| compound | density [g/cm³], experimental |
|---|---|
| CdMoTeO6 (tetragonal, X-ray density from lattice parameters) | 5.682 |
| Al2O3 (R-3c, corundum) | 4.016 |
| SiC (F-43m, 3C, 300 K) | 3.166 |
| Cr2O3 | 5.25 |
| Na86(Al86Si106O384)(H2O)264 (Linde X, specific gravity, hydrated zeolite) | 1.93 |
| HgS (cinnabar, average for natural mineral samples) | 8.1 |
| Ca2.34Mn0.36Fe0.3Si3O9 (P-1, bustamite) | 3.116 |
| NaIO4 | 4.17 |
| U(PO4)(OH)(H2O)2.5 (vyacheslavite) | 4.9 |
| Cu2GeS3 (tetragonal, X-ray density from lattice parameters) | 4.43 |
| Pu (γ, face-centered orthorhombic) | 17.14 |
| AcCl3 (hexagonal, 293 K) | 4.81 |
| As (R-3m, rhombohedral) | 5.73 |
| Hg0.7Cd0.2Zn0.1S (saukovite, cubic, directly measured density, later determination) | 6.8 |
| PbFe4O7 (plumboferrite, hexagonal) | 6.07 |
| ScPO4 (tetragonal) | 3.7 |
| NaClO4 (orthorhombic) | 2.48 |
| PbSO4 (anglesite, typical average for mineral) | 6.3 |
| S (specific gravity, rounded) | 2 |
| TlB(CN)4 (tetragonal, calculated from X-ray cell) | 2.895 |
| Pb2Ni3S2 (R-3m, shandite, calculated from X-ray cell) | 8.87 |
| NpCl4 (tetragonal) | 4.92 |
| ErSi (Pnma, FeB type) | 7.874 |
| AgGaSe2 | 5.71 |
| CoCl2(H2O)6 (specific gravity 25/25 C, 298 K) | 1.924 |
| KMnO4 (orthorhombic, 298 K) | 2.7 |
| CaO (Fm-3m, rock salt, 299 K) | 3.3453 |
| Al (commercial-purity aluminium) | 2.7 |
| Rb1.67Mg0.67Al10.33O17 (β''-Al2O3) | 3.773 |
| Pa(BH4)4 | 2.63 |
| Ba(Sm0.5Ta0.5)O3 (perovskite-type) | 7.539 |
| SO2 | 1.9 |